- CuSbS2 (film, direct, p-type): optical gap (measured) 1.52 eV
- Ga0.943Ge0.057N0.988 (film, 1.6e+16 carriers per cm³, wurtzite, direct Tauc plot, n-type, sputtered at 100 C, 120 W, UV-Vis Tauc plot, 298 K): optical gap (measured) 3.14 eV